{"formula": "Mg2SiO4 (Fd-3m, ringwoodite, for Mg-O)", "source": "lab-measured", "bond length [Å]": 2.0664}